Values from experiment

Experiments find that Sn (Vickers indenter) has a nanoindentation hardness of 10 kgf/mm².